Measured properties

Researchers measured TlAl11O17 (β-alumina, for Tl) and found that its activation energy of diffusion is 8.22 kcal/mol. When Mo0.999W0.001 (polycrystal, for Mo, 2073 to 2673 K) is measured, the activation energy of diffusion is 112 kcal/mol. Researchers measured Zr (polycrystal, β, for Nb, 1503 to 1908 K) and found that its activation energy of diffusion is 36.6 kcal/mol. When V (polycrystal, for Ti, 1373 to 1623 K) is measured, the activation energy of diffusion is 68.08 kcal/mol. Researchers measured NiO (for Ni, 1573 to 1973 K) and found that its activation energy of diffusion is 53.5 kcal/mol. Researchers measured Al0.42Ni0.58 (polycrystal, for In, 1273 to 1623 K) and found that its activation energy of diffusion is 40.6 kcal/mol. When Si (diamond cubic, for Si) is measured, the activation energy of diffusion is 115.8 kcal/mol. Researchers measured Ag (polycrystal, for Ag, 943 to 1213 K) and found that its activation energy of diffusion is 45.5 kcal/mol. When Li (low-temperature term of two-exponential fit, for Li) is measured, the activation energy of diffusion is 12 kcal/mol. When Sn (tetragonal, for Sn, in the basal plane, 433 to 499 K) is measured, the activation energy of diffusion is 25.1 kcal/mol. When Ti (polycrystal, β, low-energy term of two-exponential fit, for Co, 1183 to 1923 K) is measured, the activation energy of diffusion is 30.9 kcal/mol. Researchers measured Li (polycrystal, for Li, 308 to 451 K) and found that its activation energy of diffusion is 12.673 kcal/mol.